Values from experiment

Experiments find that Mg2P4O12 (Cu2P4O12 type cyclotetraphosphate) has a monoclinic angle β of 118.87 °.